Laboratory data

- Ag (polycrystal, average high-angle boundary, free energy, 1223 K): grain-boundary energy (experimental) 0.38 J/m²
- Fe (low-angle boundary, misorientation 4.73 deg): grain-boundary energy (experimental) 0.47 J/m²
- Pt (general grain boundary): grain-boundary energy (experimental) 1 J/m²
- Cu (general grain boundary): grain-boundary energy (experimental) 0.62 J/m²
- Pb (low-angle boundary, misorientation 2.85 deg): grain-boundary energy (experimental) 0.065 J/m²
- Al (fcc, coherent twin boundary, 723 K): grain-boundary energy (experimental) 0.075 J/m²
- Se (polycrystal, grain-boundary excess enthalpy, nanocrystalline, 22.4 nm grains, crystallised from amorphous): grain-boundary energy (experimental) 0.32 J/m²
- Zn (general grain boundary, generally at elevated temperature): grain-boundary energy (experimental) 0.34 J/m²
- Ni (general grain boundary, not twin): grain-boundary energy (experimental) 0.69 J/m²
- Fe (Im-3m, δ, random high-angle boundary, 1723 K): grain-boundary energy (experimental) 0.47 J/m²
- Cu (polycrystal, nonspecial (random) boundaries, 1073 K): grain-boundary energy (experimental) 0.6 J/m²
- Cu0.9974Sb0.0026 (polycrystal, average high-angle boundary, free energy, 1223 K): grain-boundary energy (experimental) 0.29 J/m²
- Cu (high-angle boundary): grain-boundary energy (experimental) 0.6 J/m²
- Pt (twin boundary): grain-boundary energy (experimental) 0.2 J/m²
- Cu (general grain boundary, generally at elevated temperature): grain-boundary energy (experimental) 0.62 J/m²